Reported measurements

(NH4)2SbBr6 (Sb(V) site, [SbBr6]- octahedron, for Sb-Br) by measurement -> bond length 2.6 Å
CsSn3F5.5Br1.5 (shortest bond at Sn2 site, for Sn-F) by measurement -> bond length 2 Å
PuBr3 (Cmcm, PuBr3 type, for Pu-Br) by measurement -> bond length 3.1 Å
BaBiO3 (C2/m, type 2 polymorph, monoclinic, average over six O around Bi2 site, for Bi-O, 298 K) by measurement -> bond length 2.2 Å
Ca3TeO6 (monoclinic cryolite structure, for Te-O) by measurement -> bond length 1.9 Å
Rb (Im-3m, bcc, for Rb-Rb, 100 K) by measurement -> bond length 4.9 Å
LaC2 (I4/mmm, CaC2 type, C2 dumbbell, for C-C) by measurement -> bond length 1.3 Å
BAs (for B-As) by measurement -> bond length 2.1 Å